Values from experiment

Al2O3 (trigonal, Reuss value derived from single-crystal elastic constants, 293 K) was studied experimentally, and its bulk modulus equals 249.9 GPa.
Rh (Fm-3m, fcc, 300 K) was studied experimentally, and its bulk modulus equals 267 GPa.